## CuFe2(SO4)4(H2O)6 (ransomite)
Lab-measured results
monoclinic angle β: 93 °

## TaFeTe4 (α, after heating to 450 °C, coexisting with β phase)
Lab-measured results
monoclinic angle β: 111.53 °

## (PbS)1.18TiS2 (monoclinic misfit layer, TiS2 sublattice)
Lab-measured results
monoclinic angle β: 95.29 °

## (Ni0.70Mn0.30)3(PO4)2 (sarcopside)
Lab-measured results
monoclinic angle β: 90.82 °

## CaHf4O9 (Φ1, monoclinic)
Lab-measured results
monoclinic angle β: 119.47 °

## Li2TeO3 (monoclinic)
Lab-measured results
monoclinic angle β: 95.4 °

## CaSiO3 (pseudowollastonite, four-layer polytype)
Lab-measured results
monoclinic angle β: 90.667 °

## HAl(UO2)4(PO4)4(H2O)16 (sabugalite, monoclinic)
Lab-measured results
monoclinic angle β: 96.161 °

## CePO4 (monazite)
Lab-measured results
monoclinic angle β: 104 °

## Mo2P4O15
Lab-measured results
monoclinic angle β: 106.7 °

## Na2B4O5(OH)4(H2O)8 (borax, 145 K)
Lab-measured results
monoclinic angle β: 106.79 °

## Ca6Fe9O6(PO4)9(H2O)9 (mitridatite)
Lab-measured results
monoclinic angle β: 95.92 °